Task: give the experimental result for Ba8Ga16Si30 (4.6e+20 carriers per cm³, clathrate, 500 K).
Answer: Seebeck coefficient -80 μV/K

Q: What Seebeck coefficient has been measured for Tb (300 K)?
A: -1 μV/K.

Task: give the experimental result for Ba8Ga15Si31 (5.6e+20 carriers per cm³, 298 K).
Answer: Seebeck coefficient -65 μV/K

Q: What Seebeck coefficient has been measured for Ni (99.98% pure, 173 K)?
A: -12.1 μV/K.

Q: What Seebeck coefficient has been measured for Os (older Pb reference scale, 273 K)?
A: -4 μV/K.

Q: What Seebeck coefficient has been measured for Mo2.75Ru0.25Sb7 (298 K)?
A: 19 μV/K.

Task: give the experimental result for C (graphite).
Answer: Seebeck coefficient 11.06 μV/K

Task: give the experimental result for Li0.03Mn0.97Se (Fm-3m, ceramic, 1e+21 carriers per cm³, NaCl type, p-type, sintered, 300 K).
Answer: Seebeck coefficient 48 μV/K

Task: give the experimental result for W (1800 K).
Answer: Seebeck coefficient 19.15 μV/K

Task: give the experimental result for W (700 K).
Answer: Seebeck coefficient 12.66 μV/K

Task: give the experimental result for InAs (2e+18 carriers per cm³, p-type, Zn-doped, 250 to 450 K).
Answer: Seebeck coefficient 450 μV/K

Q: What Seebeck coefficient has been measured for Pt (773.1 K)?
A: -13.79 μV/K.

Q: What Seebeck coefficient has been measured for Tm (100 K)?
A: -1.3 μV/K.

Task: give the experimental result for Ho (1000 K).
Answer: Seebeck coefficient 2.8 μV/K

Task: give the experimental result for Bi2Te3 (2.3e+19 carriers per cm³, n-type, in the basal plane, 300 K).
Answer: Seebeck coefficient -240 μV/K

Task: give the experimental result for Cu2ZnSnS4 (film, 3.4e+19 carriers per cm³, p-type, chemical dip film annealed at 200 C).
Answer: Seebeck coefficient 86 μV/K

Q: What Seebeck coefficient has been measured for ZnSb (3e+16 carriers per cm³, p-type)?
A: 550 μV/K.

Task: give the experimental result for CeCoGeH (small positive peak, approximate temperature, 110 K).
Answer: Seebeck coefficient 7 μV/K

Q: What Seebeck coefficient has been measured for CuInSe2 (1.4e+16 carriers per cm³, p-type, approximate value)?
A: 200 μV/K.

Q: What Seebeck coefficient has been measured for W?
A: 1.5 μV/K.

Q: What Seebeck coefficient has been measured for Na (100 K)?
A: -2.6 μV/K.

Task: give the experimental result for NaCo2O4 (γ, approximate, metallic, Na content 1.0-1.2 by EDX, 300 K).
Answer: Seebeck coefficient 100 μV/K

Q: What Seebeck coefficient has been measured for Al (99.7% pure, 298 K)?
A: -1.35 μV/K.

Q: What Seebeck coefficient has been measured for Mg2Si0.5Sn0.5 (1.9e+20 carriers per cm³, n-type, Sb-doped (y = 0.01), 298 K)?
A: -121 μV/K.